formula	melting point (experimental) [°C]
Ag0.397Pd0.603	1400
Ni5P2 (β, congruent)	1180
InP (F-43m, zinc-blende)	1070
Si2Br6	95